Reported measurements

Q: What Curie temperature has been measured for Fe7S8 (pyrrhotite, monoclinic)?
A: 315 °C.

Task: give the experimental result for Fe (99.95 wt% Fe).
Answer: Curie temperature 770 °C

Task: give the experimental result for Ba2Ni2Fe12O22.
Answer: Curie temperature 383 °C

Task: give the experimental result for SrFe12O19 (ceramic, hexagonal, approximate).
Answer: Curie temperature 460 °C

Q: What Curie temperature has been measured for Fe7S8?
A: 325 °C.

Q: What Curie temperature has been measured for MgFe2O4 (spinel, 0.11 Mg on A sites)?
A: 440 °C.

Task: give the experimental result for Ca4Fe14O25 (R3c, structure I, hexagonal R3c, stabilised by small substitutions).
Answer: Curie temperature 150 °C

Q: What Curie temperature has been measured for Fe (α, bcc)?
A: 768 °C.

Q: What Curie temperature has been measured for Fe2.4Ti0.6O4 (titanomagnetite, natural, composition close to x = 0.6)?
A: 140 °C.

Q: What Curie temperature has been measured for Ni0.857Be0.143 (approximate, quenched solid solution before aging)?
A: 40 °C.

Task: give the experimental result for Fe0.632Ni0.301Co0.068 (austenitic, slowly cooled from 1095 C, composition converted from wt%).
Answer: Curie temperature 220 °C

Task: give the experimental result for Fe.
Answer: Curie temperature 768 °C

Task: give the experimental result for Fe9S10 (hexagonal pyrrhotite, of the ferrimagnetic phase formed above about 200 C, approximate).
Answer: Curie temperature 265 °C

Task: give the experimental result for Fe.
Answer: Curie temperature 773 °C

Task: give the experimental result for Gd2Fe17.
Answer: Curie temperature 207 °C

Task: give the experimental result for Mn0.74Zn0.44Fe1.82O4.01.
Answer: Curie temperature 71.2 °C

Task: give the experimental result for Mg0.2Fe2.8O4 (Fd-3m, spinel).
Answer: Curie temperature 555 °C

Q: What Curie temperature has been measured for Fe0.71Zr0.29 (Fd-3m, MgCu2 type, Fe-rich limit of homogeneity range)?
A: 475 °C.

Task: give the experimental result for Fe0.707Ni0.293 (fcc, 30.3 wt% Ni, water quenched from 1100 C).
Answer: Curie temperature 85 °C

Task: give the experimental result for Mg0.75Zn0.1Mn0.45Fe1.7O4 (Fd-3m, ceramic, spinel).
Answer: Curie temperature 260 °C

Q: What Curie temperature has been measured for PtCo?
A: 500 °C.

Q: What Curie temperature has been measured for Mn0.64Zn0.48Fe1.88O4.01?
A: 94.5 °C.

Q: What Curie temperature has been measured for Mn4N (perovskite)?
A: 465 °C.